FeTiO3 (ilmenite, given as specific gravity) | measured | density 4.7 g/cm³
Al6Si2O13 (mullite, synthetic) | measured | density 3.156 g/cm³
Be3Al2Si6O18 (beryl, specific gravity) | measured | density 2.75 g/cm³
Pb2P2S6 (monoclinic) | measured | density 4.8 g/cm³
Ba2Ca0.5Al5Si11O32(H2O)12 (P21/m, harmotome, from X-ray cell) | measured | density 2.443 g/cm³
SiC (β, whiskers) | measured | density 3.17 g/cm³
CaAl3(PO4)(SO4)(OH)6 (R-3m, woodhouseite, calculated from X-ray cell) | measured | density 3.02 g/cm³
LiNbO3 (trigonal) | measured | density 4.65 g/cm³
Ag4MnSb2S6 (P21/c, samsonite, directly measured on mineral) | measured | density 5.51 g/cm³
S (α (orthorhombic), 298 K) | measured | density 2.07 g/cm³
PbSO3 (Pnma) | measured | density 6.468 g/cm³
Cu (hard-drawn wire, 293 K) | measured | density 8.96 g/cm³
BaMn0.33Ta0.67O3 (hexagonal ordered perovskite) | measured | density 7.737 g/cm³
Ti (Im-3m, β (bcc), 1273 K) | measured | density 4.3 g/cm³
CuSO4(H2O)5 (P-1, chalcanthite, artificial material) | measured | density 2.286 g/cm³
Fe3Al2(SiO4)3 (Ia-3d, garnet, given as specific gravity) | measured | density 4.3 g/cm³